Values from experiment

formula	resistivity (measured) [μΩ cm]
Ag0.95Pd0.05	3.8
Cu0.903Zn0.097 (polycrystal, 273 K)	3.7
Fe0.93Al0.07 (3.5 wt% Al)	47
TiB2 (polycrystal, 98.2% pure, 99% dense, boron-poor B/Ti = 1.97, 298 K)	7.4
KC8 (dc conductivity, in the basal plane)	9.1
Au0.6837Pd0.3163 (293 K)	13
Ta (heading says room temperature, text says near 0 C)	14
Ba (350 K)	42
Ag0.247Pd0.753 (300 K)	37
ZrN (Fm-3m, rock-salt, bulk, approximate)	14
Ni0.488Fe0.512 (50 wt% Ni permalloy, textured, 298 K)	40
Ti (ideal resistivity, 77 K)	4.5